When ThO2 (typical value, 1473.2 K) is measured, the thermal conductivity is 2.8 W/(m K). When Cs (Im-3m, bcc, 293.15 K) is measured, the thermal conductivity is 36 W/(m K). When Si (n-type, doped) is measured, the thermal conductivity is 150 W/(m K). When Mo (Im-3m, bcc, 773 K) is measured, the thermal conductivity is 122 W/(m K). Researchers measured Mo (1072 K) and found that its thermal conductivity is 118 W/(m K). When BeO (ceramic, 99.5% beryllia, about 95% dense, 298 K) is measured, the thermal conductivity is 250 W/(m K). Researchers measured Sm2Zr2O7 and found that its thermal conductivity is 1.5 W/(m K). Researchers measured Pt0.44Rh0.56 (300 K) and found that its thermal conductivity is 47 W/(m K). When SiO2 (amorphous, fused silica, 600 K) is measured, the thermal conductivity is 1.8 W/(m K). When BeO (P63mc, ceramic, wurtzite, approximate) is measured, the thermal conductivity is 209 W/(m K). Researchers measured Al (polycrystal, 99.992% Al, annealed sheet, 373 K) and found that its thermal conductivity is 239 W/(m K). Researchers measured TaN (298 K) and found that its thermal conductivity is 9 W/(m K). Researchers measured AlN (ceramic, substrate grade D) and found that its thermal conductivity is 200 W/(m K). When Al (100 K) is measured, the thermal conductivity is 300 W/(m K). When Si3N4 (ceramic, hot-pressed, typical value) is measured, the thermal conductivity is 30 W/(m K). When Mn is measured, the thermal conductivity is 8.3 W/(m K).